Laboratory data

By experiment, one obtains for Te (at 10600 nm, trigonal, d11) a second-harmonic coefficient of 670.4 pm/V.
By experiment, one obtains for GaP (at 852 nm, d36) a second-harmonic coefficient of 159 pm/V.
Measurements on AgGaSe2 (I-42d, d14, wavelength range 0.5-12.5 um) yield a second-harmonic coefficient of 33 pm/V.
Measurements on SiC (α, hexagonal, d31) yield a second-harmonic coefficient of 5 pm/V.
By experiment, one obtains for Li2SO4(H2O) (monoclinic, point group 2, d23) a second-harmonic coefficient of 0.27 pm/V.
Measurements on ZnGeP2 (at 10600 nm, d36) yield a second-harmonic coefficient of 69 pm/V.
By experiment, one obtains for PbNb4O11 (at 1064.2 nm, d31) a second-harmonic coefficient of 7.4 pm/V.
By experiment, one obtains for Ba2NaNb5O15 (d15) a second-harmonic coefficient of 12 pm/V.
By experiment, one obtains for KB5O8(H2O)4 (d32) a second-harmonic coefficient of 0.003 pm/V.
By experiment, one obtains for GaAs (at 1064 nm, d36) a second-harmonic coefficient of 170 pm/V.
Measurements on LiNbO3 (d33, magnitude only, 5% MgO-doped) yield a second-harmonic coefficient of 25 pm/V.
Measurements on LiGaO2 (at 1064 nm, d15, relative to quartz d11) yield a second-harmonic coefficient of -0.07 pm/V.
Measurements on Te (at 28000 nm, d11) yield a second-harmonic coefficient of 574 pm/V.
By experiment, one obtains for Sr0.5Ba0.5Nb2O6 (at 1064.2 nm, tetragonal, d31) a second-harmonic coefficient of 4.9 pm/V.
By experiment, one obtains for BaTiO3 (tetragonal, d31, bulk) a second-harmonic coefficient of 15.7 pm/V.
By experiment, one obtains for ZnGeP2 (nonlinear coefficient d_NL) a second-harmonic coefficient of 75 pm/V.
Measurements on YCa4O(BO3)3 (at 1064.2 nm, d12) yield a second-harmonic coefficient of 0.43 pm/V.
Measurements on RbH2AsO4 (at 694.3 nm, d36) yield a second-harmonic coefficient of 0.47 pm/V.
By experiment, one obtains for AgGaSe2 (I-42d, chalcopyrite, d36) a second-harmonic coefficient of 43 pm/V.
By experiment, one obtains for Te (at 10600 nm, d11) a second-harmonic coefficient of 649 pm/V.
Measurements on ZnGeP2 (chalcopyrite, d36) yield a second-harmonic coefficient of 75 pm/V.
By experiment, one obtains for Gd0.275Y0.725Ca4O(BO3)3 (at 1064.2 nm, d31, effective coefficient for type II SHG along Y axis) a second-harmonic coefficient of 0.35 pm/V.
Measurements on Ag3SbS3 (at 10600 nm, pyrargyrite, d15) yield a second-harmonic coefficient of 8.4 pm/V.
Measurements on KTiOAsO4 (orthorhombic, d31) yield a second-harmonic coefficient of 2.9 pm/V.
By experiment, one obtains for CdSiP2 (d36, for mid-infrared use) a second-harmonic coefficient of 84.5 pm/V.
Measurements on K2H(IO3)2Cl (at 1064 nm, d33, relative to LiIO3 d33) yield a second-harmonic coefficient of 4.51 pm/V.
Measurements on GaSe (d22, for mid-IR use) yield a second-harmonic coefficient of 54 pm/V.
By experiment, one obtains for NH4H2PO4 (at 1060 nm, d14) a second-harmonic coefficient of 0.63 pm/V.
By experiment, one obtains for SiC (at 1064 nm, hexagonal, d15) a second-harmonic coefficient of 9.1 pm/V.
Measurements on Ag3AsS3 (R3c, at 10600 nm, proustite, d22) yield a second-harmonic coefficient of 16.6 pm/V.
Measurements on LiNbO3 (d33, near to mid infrared) yield a second-harmonic coefficient of 27 pm/V.
Measurements on CuI (F-43m, at 1060 nm, zincblende, d14) yield a second-harmonic coefficient of 5.6 pm/V.